Values from experiment

By experiment, one obtains for NaAlSi3O8 (Na-feldspar) a Young's modulus of 71 GPa.

By experiment, one obtains for Be (P63/mmc, polycrystal, hcp) a Young's modulus of 287 GPa.